Measured properties

| formula | saturation magnetisation [T], lab-measured |
|---|---|
| Fe0.562Ni0.438 (saturation induction, 45 wt% Ni) | 1.6 |
| Ni (300 K) | 0.609 |
| Fe4N (film, γ′, polycrystalline film on Si(100), grown at 450 C, 298 K) | 1.347 |
| Fe0.7Co0.3 (298 K) | 2.388 |